As measured, Pd (polycrystal, 293 K) is found to have a shear modulus of 44.1 GPa.

As measured, W (polycrystal, torsion modulus, 293 K) is found to have a shear modulus of 165 GPa.

Zn (polycrystal, hcp) was studied experimentally, and its shear modulus equals 39.5 GPa.

Co was studied experimentally, and its shear modulus equals 76.5 GPa.

Au (value used in dislocation work-hardening analysis) was studied experimentally, and its shear modulus equals 24.81 GPa.

W (torsional modulus of fine wire) was studied experimentally, and its shear modulus equals 150 GPa.

SiO2 (amorphous, fused silica, fibre, zero strain) was studied experimentally, and its shear modulus equals 31.5 GPa.

Fe (polycrystal, α, bcc) was studied experimentally, and its shear modulus equals 82.3 GPa.

As measured, Mg2SiO4 (Pnma, polycrystal, forsterite, 298 K) is found to have a shear modulus of 81 GPa.

Si3N4 (ceramic, hot-pressed with Y2O3 sintering aid, 298 K) was studied experimentally, and its shear modulus equals 122 GPa.

Gd was studied experimentally, and its shear modulus equals 22.4 GPa.

As measured, C (diamond, Hill average from single-crystal moduli, 298 K) is found to have a shear modulus of 535.7 GPa.

As measured, C (Fd-3m, diamond, 300 K) is found to have a shear modulus of 530.6 GPa.

As measured, Cu (Fm-3m, fcc, Hill average from measured single-crystal constants, 298 K) is found to have a shear modulus of 47.7 GPa.

As measured, ZrO2 (ceramic, dense, CaO-stabilised, 298 K) is found to have a shear modulus of 95 GPa.

Al2SiO5 (sillimanite, Voigt-Reuss-Hill average, 298 K) was studied experimentally, and its shear modulus equals 91.5 GPa.